formula, source, defect level above the valence band [eV]
"Ge (acceptor, second of three levels, for Au)", lab-measured, 0.59
"Si (acceptor level (0/-), interstitial atomic hydrogen, for H)", lab-measured, 0.48
"Si (donor, 0/+, interstitial Cu with substitutional B, for Cu-B pair)", lab-measured, 0.22
"GaAs (acceptor, for Cr, 300 K)", lab-measured, 0.81
"Ge (substitutional, acceptor, 0/- transition, for Au)", lab-measured, 0.135
"GaAs (shallow acceptor, for C)", lab-measured, 0.026
"GaAs (acceptor, deep, one of two levels, for Cu)", lab-measured, 0.47
"C (Fd-3m, diamond, acceptor, natural diamond, for B)", lab-measured, 0.368
Si (for Cu), lab-measured, 0.22
"Si (hole trap, for Fe)", lab-measured, 0.32
"GaAs (acceptor, Cr2+ level, Ga site, for Cr)", lab-measured, 0.7
"Si (shallow acceptor, recombination-active state, approximate, for boron-oxygen complex BsO2i)", lab-measured, 0.04
"GaAs (acceptor, Cr2+ ground state, Ga site, for Cr)", lab-measured, 0.75
"ZnO (acceptor, shallower of two states, for Li)", lab-measured, 0.15
"InP (double donor, (+/2+) transition, P on In site, p-type Zn-doped, for P antisite)", lab-measured, 1.1
"GaN (P63mc, wurtzite, acceptor, Ga site, second of two levels, for Hg)", lab-measured, 0.8
"Si (acceptor, substitutional, for Pt)", lab-measured, 0.92